As measured, MgGa2O4 (Fd-3m, 2e+18 carriers per cm³, spinel, maximum experimental value, 298 K) is found to have an electron mobility of 7 cm²/(V s).
Na (metal, from conductivity times Hall coefficient, Hall) was studied experimentally, and its electron mobility equals 53 cm²/(V s).